Reported measurements

According to lab measurements, Sr2IrH5 (Fm-3m, powder, fluorite-type metal lattice) has a unit cell of a = 7.62 Å.

In the laboratory, LiNbO3 (R3c, congruent composition, Li/Nb = 0.944) shows a unit cell of a = 5.15 Å, c = 13.86 Å.